[measured] FeTe1.97 (powder, doublet I of two, for Fe, 298 K): quadrupole splitting = 0.21 mm/s
[measured] Fe2N (zeta, for Fe): quadrupole splitting = 0.25 mm/s
[measured] SrFe9Cr3O19 (2b site, paramagnetic, for Fe, 800 K): quadrupole splitting = 2.1 mm/s
[measured] SrFe11O19 (P63/mmc, powder, magnetoplumbite, 2b site, nominal Fe-deficient composition, for Fe, 298 K): quadrupole splitting = 2.2 mm/s
[measured] Fe3(PO4)2(OH)3(H2O)5 (ferristrunzite, Fe3+, Fe(1) site, for Fe, 298 K): quadrupole splitting = 0.89 mm/s
[measured] FeGa2O4 (Fd-3m, spinel, outer doublet; grey-green, 24 h in vacuum at 1000 °C, for Fe, 300 K): quadrupole splitting = 2.9 mm/s
[measured] ZnCrFeO4 (for Fe, 295 K): quadrupole splitting = 0.5 mm/s
[measured] ErFe4B4 (R1+eFe4B4 tetragonal (eta phase), approximate formula, slight rare-earth excess, for Fe, 300 K): quadrupole splitting = 0.55 mm/s
[measured] (FXeO)2S(O)FAsF6 (for Xe): quadrupole splitting = 40 mm/s
[measured] K2RuCl5(NO) (half e2qQ of the excited state, for Ru, 4.2 K): quadrupole splitting = 0.18 mm/s
[measured] Ca0.5La0.5FeO2.701 (powder, perovskite, octahedral Fe3+, S=5/2, 49.81 T component, negative sign, for Fe): quadrupole splitting = 0.075 mm/s
[measured] Fe2O3 (powder, hematite, natural, in sedimentary rock, possibly Al/Ti substituted, for Fe, 78 K): quadrupole splitting = 0.18 mm/s
[measured] SnWO4 (film, α, annealed at 400 °C, minority doublet beside SnO2, for Sn, 298 K): quadrupole splitting = 1.2 mm/s
[measured] Fe6O4(OH)8CO3(H2O)3 (mössbauerite, Fe3+ doublet, approximate, for Fe, 78 K): quadrupole splitting = 1.1 mm/s
[measured] Bi0.475Dy0.025Pb0.5Fe0.75Nb0.25O3 (P4mm, ceramic, tetragonal perovskite, magnetically split sextet, subspectrum S3, for Fe, 77 K): quadrupole splitting = 0.012 mm/s
[measured] NiFeF5(H2O)7 (powder, Fe3+ second of two fitted sites, for Fe, 300 K): quadrupole splitting = 0.36 mm/s